Reported measurements

Q: What unit cell has been measured for Al2Cu (I4/mmm, θ')?
A: a = 4.04 Å, c = 5.8 Å.

Task: give the experimental result for NaO2 (Pa-3, β, pyrite type).
Answer: unit cell a = 5.49 Å